Values from experiment

Al23O27N5 (Fd-3m, ceramic, spinel (γ-AlON), 100 load, nearly pore free) was studied experimentally, and its Knoop hardness equals 1800 kgf/mm².